Pt was studied experimentally, and its work function equals 5.3 eV.
As measured, Pb (approximate value) is found to have a work function of 4 eV.
VO2 was studied experimentally, and its work function equals 4.8 eV.
Ce (W0 in W = W0 + alpha T, extrapolated to 0 K) was studied experimentally, and its work function equals 2.8 eV.
As measured, Ir is found to have a work function of 5 eV.
Pt (Richardson work function) was studied experimentally, and its work function equals 5.3 eV.
As measured, W ((013) face) is found to have a work function of 4.3 eV.
Ni was studied experimentally, and its work function equals 4.7 eV.
As measured, Ga is found to have a work function of 4.2 eV.
Pb (Fm-3m, fcc) was studied experimentally, and its work function equals 4.2 eV.
As measured, Lu (relatively uncertain value) is found to have a work function of 3.3 eV.
W ((111) face, bcc) was studied experimentally, and its work function equals 4.4 eV.